Experimental results

## AlAs (F-43m, zincblende, indirect, minimum at X, 0 K)
Experimental results
band gap: 2.23 eV

## PbSe (Fm-3m, rocksalt, direct)
Experimental results
band gap: 0.26 eV

## BN (hexagonal, direct)
Experimental results
band gap: 6.0 eV

## Ce2S3 (γ, Ce 4f to 5d conduction band, approximate, dark red pigment)
Experimental results
band gap: 1.9 eV

## GaAs
Experimental results
band gap: 1.37 eV

## ZnSb (from conductivity slope or optical absorption edge, not stated which, 298 K)
Experimental results
band gap: 0.56 eV

## Ag2O (approximate value)
Experimental results
band gap: 1.2 eV

## BaSi2 (indirect, approximate)
Experimental results
band gap: 1.3 eV

## Ga0.086In0.914As (direct; n-type, n = 1-4e17 cm-3, optical absorption, 300 K)
Experimental results
band gap: 0.38 eV

## ZnO
Experimental results
band gap: 3.1 eV

## CdTe (rounded value)
Experimental results
band gap: 1.5 eV

## La4InSbS9 (tetragonal)
Experimental results
band gap: 2.07 eV

## ZnS (powder, approximate, phosphor host)
Experimental results
band gap: 3.8 eV

## CdS (F-43m, sphalerite)
Experimental results
band gap: 2.4 eV

## Cu2BaSiSe4 (trigonal)
Experimental results
band gap: 2.62 eV

## Sb2S3
Experimental results
band gap: 1.62 eV

## BiOBr (PbFCl type, approximate)
Experimental results
band gap: 2.5 eV

## Si (indirect; spin-orbit splitting averaged out, 0.015 eV added to measured gap, 298 K)
Experimental results
band gap: 1.13 eV

## GaP (indirect, p-type)
Experimental results
band gap: 2.26 eV

## C (Fd-3m, film, diamond, CVD diamond film)
Experimental results
band gap: 5.45 eV

## Na2KSb (Cs-activated photocathode)
Experimental results
band gap: 1.0 eV

## CaTiO3 (perovskite)
Experimental results
band gap: 3.7 eV

## Ag3AsS3 (R3c, proustite, indirect, E perpendicular to c, in the basal plane, 300 K)
Experimental results
band gap: 2.0 eV

## ZnS (P63mc, wurtzite, direct, low temperature, transmission and reflectivity)
Experimental results
band gap: 3.91 eV